Laboratory data

Researchers measured PtAs2 (Pa-3, sperrylite, calculated from X-ray cell) and found that its density is 10.78 g/cm³. Researchers measured InBr and found that its density is 4.98 g/cm³. When Mg2B6O11(H2O)15 (kurnakovite, granular aggregate) is measured, the density is 1.85 g/cm³. Researchers measured Te (rhomb) and found that its density is 6.24 g/cm³.